Values from experiment

## GaAs0.9979N0.0021 (approximate shift rate of conduction band edge, photoluminescence under pressure, 90 K)
Measured results
pressure slope of the gap: 80 meV/GPa

## GaAs (direct gap, average value)
Measured results
pressure slope of the gap: 112 meV/GPa

## Ga0.65Al0.35As (film, direct (Gamma), barrier layer of multilayer, modulated absorption under pressure)
Measured results
pressure slope of the gap: 94.5 meV/GPa

## ZnS
Measured results
pressure slope of the gap: 57 meV/GPa

## GaSb (F-43m, zincblende, direct gap)
Measured results
pressure slope of the gap: 140 meV/GPa

## CdGeP2 (I-42d, absorption, 300 K)
Measured results
pressure slope of the gap: 97 meV/GPa

## InP (5e+15 carriers per cm³, direct gap, n-type, linear coefficient of quadratic fit, 298 K)
Measured results
pressure slope of the gap: 84 meV/GPa

## C60 (approximate)
Measured results
pressure slope of the gap: -50 meV/GPa

## GaAs (direct gap, linear coefficient of quadratic fit, n-type undoped, photoluminescence, 5 K)
Measured results
pressure slope of the gap: 107.3 meV/GPa

## EuSe (Fm-3m, cubic, optical absorption)
Measured results
pressure slope of the gap: -84 meV/GPa

## InAs (direct gap at zone centre)
Measured results
pressure slope of the gap: 100 meV/GPa

## Si (Fd-3m, diamond, 300 K)
Measured results
pressure slope of the gap: -14.1 meV/GPa

## InSb (n-type, from Pidgeon-Brown fit to cyclotron and spin resonance up to 1 GPa, magneto-optical resonance under pressure)
Measured results
pressure slope of the gap: 140 meV/GPa

## GaN
Measured results
pressure slope of the gap: 40 meV/GPa

## GaAs (direct gap, linear coefficient of quadratic fit, optical absorption, 298 K)
Measured results
pressure slope of the gap: 108 meV/GPa

## SmTe (Fm-3m, cubic, optical spectra)
Measured results
pressure slope of the gap: -119 meV/GPa

## GaN (P63mc, wurtzite, direct gap, from absorption edge, linear term of quadratic fit, optical absorption, 300 K)
Measured results
pressure slope of the gap: 47 meV/GPa

## FeI2 (charge-transfer gap, linear fit under pressure, near-IR absorption edge, 298 K)
Measured results
pressure slope of the gap: -90 meV/GPa

## FeS2 (Pa-3, pyrite, linear decrease up to 28 GPa)
Measured results
pressure slope of the gap: -11.3 meV/GPa

## InN (film, optical absorption, 298 K)
Measured results
pressure slope of the gap: 30 meV/GPa

## GaP (indirect gap)
Measured results
pressure slope of the gap: -16 meV/GPa

## ZnSe (direct gap, linear coefficient of quadratic fit)
Measured results
pressure slope of the gap: 71.7 meV/GPa

## EuS
Measured results
pressure slope of the gap: -79 meV/GPa

## GaAs (F-43m, (000) minimum)
Measured results
pressure slope of the gap: 125 meV/GPa